Laboratory data

According to lab measurements, CrNH4(SO4)2(H2O)12 (cubic) has a standard entropy of 715 J/(mol K).
According to lab measurements, VC0.88 (cubic) has a standard entropy of 28 J/(mol K).
According to lab measurements, Sn (Fd-3m, grey, 298 K) has a standard entropy of 44.1 J/(mol K).
In the laboratory, Pb2SO5 (lanarkite, 298.15 K) shows a standard entropy of 233.3 J/(mol K).
In the laboratory, KHF2 (298 K) shows a standard entropy of 104.6 J/(mol K).
In the laboratory, Tm2O3 (cubic, 298 K) shows a standard entropy of 139.7 J/(mol K).
In the laboratory, Re3As7 (298.15 K) shows a standard entropy of 336.81 J/(mol K).
According to lab measurements, KMg3(AlSi3O10)(OH)2 (phlogopite, 298.15 K) has a standard entropy of 318.4 J/(mol K).
According to lab measurements, Cu3SbSe4 (298 K) has a standard entropy of 358 J/(mol K).
In the laboratory, V2O5 (orthorhombic, 298 K) shows a standard entropy of 130.5 J/(mol K).
According to lab measurements, SrBr2 (α, 298 K) has a standard entropy of 143.5 J/(mol K).
In the laboratory, Na0.81K0.19AlSi1.81O5.62(H2O)2.18 (merlinoite, 298.15 K) shows a standard entropy of 319.2 J/(mol K).
In the laboratory, Sc (298 K) shows a standard entropy of 34.31 J/(mol K).
In the laboratory, Fe3Al2Si3O12 (almandine, 298.15 K) shows a standard entropy of 339.93 J/(mol K).
According to lab measurements, As (grey, 298 K) has a standard entropy of 35 J/(mol K).
In the laboratory, SnI4 (cubic, 298 K) shows a standard entropy of 270.3 J/(mol K).